Laboratory data

In the laboratory, Hf11Mo22Nb34Sc11Ti11Zr11 (Im-3m) shows a superconducting temperature of 4.4 K. According to lab measurements, NiHf2 (I4/mcm, C16) has a superconducting temperature of 0.87 K.